Reported measurements

formula & method & heat capacity [cal/(mol K)] \\
\hline
Gd (hcp, 298 K) & experiment & 8.86 \\
Mg3Al2Si3O12 (pyrope, 298 K) & experiment & 77.75 \\
Ag2Te (298 K) & experiment & 20.9 \\
Fe2SiO4 (α, 298 K) & experiment & 31.54 \\
Sn (body-centred tetragonal, 293 K) & experiment & 6.28 \\
NaCl (298 K) & experiment & 12.8 \\
NiF2 (298 K) & experiment & 15.31 \\
NiTe (300 K) & experiment & 12.22 \\
PbSe (298 K) & experiment & 12.003 \\
Rb2CO3 (mean over range, 291 to 320 K) & experiment & 28.4 \\
La2(SO4)3(H2O)9 (constant value given for the temperature range, 273 to 319 K) & experiment & 152 \\
SiC (298 K) & experiment & 6.37 \\